composition, source, cohesive energy [eV per atom]
Pt (heat of vaporisation to atoms), experimental, 5.85
Cu (0 K), experimental, 3.5
"Al (Fm-3m, fcc)", experimental, 3.34
Li (sublimation energy), experimental, 1.65